Band gap
- Hg4K: 0 eV
- Hg2Cl2: 3.5 eV
- CuHgSCl: 1.52 eV
- Cs2Hg3S4: 2.81 eV